Reported measurements

According to lab measurements, Pt (fcc, 293 K) has a density of 22 g/cm³.
According to lab measurements, Cu2Cl(OH)2 (botallackite) has a density of 3.6 g/cm³.
According to lab measurements, Sr10(SiO4)3(SO4)3F2 (hexagonal) has a density of 4 g/cm³.
In the laboratory, Eu1.1Bi2S4 (P63/m, hexagonal) shows a density of 6.4 g/cm³.
In the laboratory, Tc (P63/mmc, hcp, 298 K) shows a density of 11 g/cm³.
In the laboratory, Sr2B11O16(OH)5(H2O) (Cc, veatchite) shows a density of 2.6 g/cm³.
According to lab measurements, Pb6(TeO3)5(SO3S) (hexagonal, calculated from X-ray cell) has a density of 7 g/cm³.
According to lab measurements, Al6Si2O13 (ceramic, mullite, true density) has a density of 3 g/cm³.
In the laboratory, Na2ZrSi6O12(OH)6 (Pbcn, hydroterskite, natural crystal, Zr site partly Ti, Fe, Nb; Na-deficient) shows a density of 2.6 g/cm³.
In the laboratory, Cu12Sb4S13 (I-43m, tetrahedrite, natural mineral) shows a density of 5 g/cm³.
In the laboratory, Sn (as-cast) shows a density of 7.3 g/cm³.
According to lab measurements, Pb (298 K) has a density of 11 g/cm³.
According to lab measurements, Co2(PO4)Cl (C2/c) has a density of 3.9 g/cm³.
In the laboratory, BeAlSiO4(OH) (euclase, monoclinic) shows a density of 3.1 g/cm³.
According to lab measurements, WB (α, tetragonal, theoretical density) has a density of 16 g/cm³.
According to lab measurements, NOClO4 (solid, 291 K) has a density of 2.2 g/cm³.